Experimental results

La0.5Ba0.5CoO3 (disordered perovskite) was studied experimentally, and its Curie temperature equals 177 K.
As measured, Sm0.67Sr0.33MnO3 (minimum of dχ/dT at 8 kHz; ferromagnetic clusters in magnetically inhomogeneous sample) is found to have a Curie temperature of 79 K.
SrRuO3 (orthorhombic) was studied experimentally, and its Curie temperature equals 165 K.
As measured, PrFe7 is found to have a Curie temperature of 280 K.
As measured, GdZn is found to have a Curie temperature of 268 K.
As measured, Ba2NaOsO6 (Fm-3m, double perovskite) is found to have a Curie temperature of 6.8 K.
As measured, K2CuCl4(H2O)2 (tetragonal) is found to have a Curie temperature of 0.88 K.
YFe11Ti (I4/mmm, ThMn12 type) was studied experimentally, and its Curie temperature equals 520 K.
Fe0.681Mn0.070Al0.249 (Fm-3m, DO3, ordered alloy) was studied experimentally, and its Curie temperature equals 524 K.
As measured, Zn0.5Mn2.5O4 (spinel) is found to have a Curie temperature of 20 K.
Sr2FeMoO6 (I4/m, polycrystal, double perovskite, tetragonal I4/m, 78.07% Fe/Mo order) was studied experimentally, and its Curie temperature equals 438 K.
Fe3Se4 (approximate) was studied experimentally, and its Curie temperature equals 320 K.
NdCo7.2Mn4.8 (I4/mmm, ThMn12 type) was studied experimentally, and its Curie temperature equals 128 K.
As measured, La0.85Ag0.15MnO3 (rhombohedral) is found to have a Curie temperature of 262 K.
Gd0.277Fe0.723 (amorphous, film, approximate value) was studied experimentally, and its Curie temperature equals 510 K.
As measured, Er3Fe5O12 (Ia-3d, garnet) is found to have a Curie temperature of 556 K.